{"formula": "CdGeAs2 (chalcopyrite, p-type, optical band edge, photoresponse, 10 K)", "source": "experimental", "band gap [eV]": 0.58}
{"formula": "RbSb", "source": "experimental", "band gap [eV]": 0.88}
{"formula": "CaF2 (Eu-doped scintillator)", "source": "experimental", "band gap [eV]": 12.2}
{"formula": "CeO2", "source": "experimental", "band gap [eV]": 3.6}